| formula | Curie-Weiss temperature [K], lab-measured |
|---|---|
| GdCo2Si2 (I4/mmm) | -55 |